formula	Abbe number (experimental)
CaF2 (Fm-3m, fluorite)	95.2
KCl (Fm-3m, rocksalt)	44.3
CaF2 (Fm-3m, fluorite)	94.984
SiO2 (α-quartz, in the basal plane)	69.948
SiO2 (amorphous, fused silica Corning 7940)	67.8
SiO2 (amorphous, fused silica, flame hydrolysis (wet), Type III)	67.9
ZnS (infrared Abbe number for 3-5 micron band)	110
NaCl (halite)	42.8
BaF2	83
CaCO3 (R-3c, calcite, along c, 293 K)	78.71
KH2PO4 (tetragonal, in the basal plane)	57
SiO2 (amorphous, fused silica)	67
CaF2 (Fm-3m, fluorite)	95.1
ZnS (infrared, from indices at 8, 10 and 12 um)	22.7